Reported measurements

formula, source, saturation moment per atom [μB]
"HgCr2S4 (Fd-3m, spinel, metamagnetic, spiral order in zero field)", lab-measured, 0.78
"Rh2MnPb (Fm-3m, L2_1)", lab-measured, 1
La(Fe0.885Si0.115)13 (4.2 K), lab-measured, 1.7
"Rh2MnGe (Fm-3m, L2_1)", lab-measured, 1.1
"CoFe2O4 (Fd-3m, inverse spinel, spontaneous magnetisation at 0 K, 0 K)", lab-measured, 0.53
"YbNiSn (Pnma, TiNiSi type, ordered moment)", lab-measured, 0.28
Zn0.7Mn0.15Co0.15O (film), lab-measured, 0.029
"Ba3Cu2Fe24O41 (Z-type hexagonal ferrite, 0 K)", lab-measured, 0.39
"Eu3Fe5O12 (Ia-3d, garnet, spontaneous moment extrapolated to 0 K, 0 K)", lab-measured, 0.13
SmCo4B (P6/mmm), lab-measured, 0.54
"Sr2FeMoO6 (perovskite, Fe/Mo ordered, approximate, low temperature, extrapolated to full Fe/Mo order)", lab-measured, 0.4
"Ba2Mn2Fe12O22 (Y-type, 0 K)", lab-measured, 0.28
"Pr2Fe23B3 (I-43d, at 5 T, 1.5 K)", lab-measured, 1.9
"Fe0.20Ni0.80 (cubic, low temperature)", lab-measured, 1
"In0.975Cr0.025N (film, wurtzite, approximate, per Cr atom, from saturation magnetisation)", lab-measured, 0.013
"LaMnSi (P4/nmm, PbFCl type)", lab-measured, 0.08
Co2ZrSn (Heusler), lab-measured, 0.45
"CrAlGe (Fddd, TiSi2 type, orthorhombic, 5 K)", lab-measured, 0.14
Fe16N2 (α''), lab-measured, 2.1
"Dy (α', along a, 0 K)", lab-measured, 10
"CoFe2O4 (Fd-3m, spinel)", lab-measured, 0.56
"Nd5Co21B4 (in 6.5 T, 5 K)", lab-measured, 1
Fe0.978Ru0.022 (0 K), lab-measured, 2.2
Y2Ni6.8, lab-measured, 0.05